By experiment, one obtains for Co0.0525Ni0.9475 (polycrystal, for C, 873 to 1173 K) a diffusion prefactor D0 of 0.4 cm²/s. By experiment, one obtains for Ag (substitutional impurity, for Zn) a diffusion prefactor D0 of 0.54 cm²/s.